composition & method & density [g/cm³] \\
\hline
PbCO3 (cerussite, X-ray density) & experiment & 6.582 \\
Pb (relative density, 298 K) & experiment & 11.3 \\
Na6Mg(SO4)4 (vanthoffite) & experiment & 2.695 \\
SrPt2 (Fd-3m, Cu2Mg type (C15)) & experiment & 13.65 \\
Ca(OH)2 (P-3m1, portlandite, X-ray density, 299 K) & experiment & 2.2415 \\
B (fibre, 293 K) & experiment & 2.3 \\
Zr3Rh (amorphous, melt-spun metallic glass, nominal composition) & experiment & 7.56 \\
Y2S3 & experiment & 3.82 \\
KB5O8(H2O)4 (orthorhombic, given as specific gravity) & experiment & 1.74 \\
CdCl2 (R-3m, C19) & experiment & 4.047 \\
NaAlZr(PO4)2(OH)2(H2O) (wycheproofite, calculated from X-ray cell) & experiment & 2.81 \\
Al2O3 (ceramic, submicron-grained transparent ceramic) & experiment & 3.986 \\